Measured properties

Measurements on Ag (99.999% pure or purer, bulk, 273.15 K) yield a resistivity of 1.467 μΩ cm.
By experiment, one obtains for Sr (350 K) a resistivity of 15.7 μΩ cm.
Measurements on CoSi2 (film, includes about 2.6 uohm cm residual resistivity, 298 K) yield a resistivity of 15 μΩ cm.
Measurements on Ti3Al yield a resistivity of 210 μΩ cm.
Measurements on Ti (printed as electrical conductivity, 293 K) yield a resistivity of 42 μΩ cm.
By experiment, one obtains for W (along [111], 373.15 K) a resistivity of 7.29 μΩ cm.
Measurements on Fe (800 K) yield a resistivity of 58.6 μΩ cm.
Measurements on Cu (near room temperature, 298 K) yield a resistivity of 1.673 μΩ cm.
By experiment, one obtains for TiSi2 (film, as-deposited CVD polycrystalline film, lowest value, TiSi2 predominant phase) a resistivity of 22 μΩ cm.
Measurements on Zn (conductivity, 298 K) yield a resistivity of 5.92 μΩ cm.
By experiment, one obtains for Ho (at standard temperature, along a) a resistivity of 101.2 μΩ cm.
Measurements on Cu (high purity, solid at melting point, 1357.65 K) yield a resistivity of 10.2 μΩ cm.
Measurements on Au (polycrystal, 500 K) yield a resistivity of 3.97 μΩ cm.
Measurements on Be (300 K) yield a resistivity of 3.19 μΩ cm.
By experiment, one obtains for La1.85Sr0.15CuO4 (50 K) a resistivity of 850 μΩ cm.
By experiment, one obtains for Sn (α, 273 K) a resistivity of 300 μΩ cm.
Measurements on Fe (bcc, commercially pure iron) yield a resistivity of 10 μΩ cm.
Measurements on Pt0.9493Ir0.0507 yield a resistivity of 19 μΩ cm.
By experiment, one obtains for PtSi (high-purity bulk) a resistivity of 28 μΩ cm.
By experiment, one obtains for Mo2B5 (rhombohedral/hexagonal) a resistivity of 18 μΩ cm.
Measurements on Al (200 K) yield a resistivity of 1.587 μΩ cm.
Measurements on Al (conductivity, low-frequency average, 298 K) yield a resistivity of 2.82 μΩ cm.
Measurements on Hf2InC (300 K) yield a resistivity of 19 μΩ cm.
Measurements on Cu (273 K) yield a resistivity of 1.59 μΩ cm.